Going from ZnGeP2 to In2O3(ZnO)3, the band gap rises from 2.2 eV to 2.6 eV.